In the laboratory, CoCr2O4 (Fd-3m, spinel) shows a Curie temperature of 98 K.
According to lab measurements, Fe3N has a Curie temperature of 567 K.